Experimental results

## CoO (298 to 623 K)
Measured results
linear thermal expansion coefficient: 15 10⁻⁶/K

## Ca2Al2FeSi3O12(OH) (epidote, perpendicular to b and c, from principal values, along a*, 298 K)
Measured results
linear thermal expansion coefficient: 3.13 10⁻⁶/K